Measured properties

composition	linear thermal expansion coefficient (experimental) [10⁻⁶/K]
TaSi2 (film, approximate)	9
SrMo0.9Co0.1O3 (perovskite, oxygen-deficient, in 5% H2-N2, 573 to 1123 K)	12.8
Cr (4 K)	0.014
BaZr0.5Ce0.3Y0.2O3 (perovskite, oxygen-deficient (O3-delta), in air, 873 to 1173 K)	9.3